With a gap of 2.88 eV, PbBi2Nb2O9 is a semiconductor. The conduction band of PbSnS2 lies 1.05 eV above its valence band.